Experimental results

| compound | ordered moment [μB], lab-measured |
|---|---|
| UOS (for U) | 1.9 |